Experimental results

formula	formation enthalpy (experimental) [kJ/mol]
KBr (Fm-3m, B1, 298 K)	-392
KMg3(AlSi3O10)(OH)2 (phlogopite, 298.15 K)	-6226.1
FeSO4(NH3)6 (298 K)	-1587.8
Fe2(SO4)3 (R-3, 298.15 K)	-2583
Mg2TiO4 (298 K)	-2165
Bi2O3 (298 K)	-571
Ag3AsSe3 (298 K)	-101.8
CsO2 (CaC2 type)	-295
Sb2S3 (orange, 298 K)	-147
K2S2O3 (298 K)	-1173.6
V7O13 (298 K)	-4811.5
V2O5 (298 K)	-1600
Ti2Ni (298 K)	-80.4
CrF3 (298 K)	-1110
Ce2O3 (298 K)	-1800
Cu31Sn8 (δ)	-209
Mn2O3 (298 K)	-956.88
DyOCl (298 K)	-978
PuF3 (298 K)	-1553
Eu2O3 (298 K)	-1652
CeO2 (cubic, 298 K)	-1090.4
NpN (assessed value, from vaporisation data near 2000 K, 298.15 K)	-305
ZrI4 (cubic)	-485
SrSeO4 (monoclinic)	-1156